Measured properties

CaFe3Si2O8(OH) (ilvaite, Fe2+ at B site, for Fe, 425 K) was studied experimentally, and its quadrupole splitting equals 2.16 mm/s.